Laboratory data

As measured, Li (P63/mmc, hcp, structure assignment uncertain, for Li-Li, 78 K) is found to have a bond length of 3.08 Å.

Cu2Ca2Si3O10(H2O)2 (kinnoite, Cu(2) site, mean of four short bonds, for Cu-O) was studied experimentally, and its bond length equals 1.965 Å.

As measured, MnS (Fm-3m, rock-salt, for Mn-S) is found to have a bond length of 2.61 Å.

(As2O2)(SO4) (As-O-As bridge, longer of two, for As-O) was studied experimentally, and its bond length equals 1.78 Å.